Laboratory data

## PbO
Lab-measured results
heat of fusion: 27.49 kJ/mol

## Tl4SnS4
Lab-measured results
heat of fusion: 46.1 kJ/mol

## CdSeO3 (β, closed vessel)
Lab-measured results
heat of fusion: 29 kJ/mol

## PbO
Lab-measured results
heat of fusion: 27.5 kJ/mol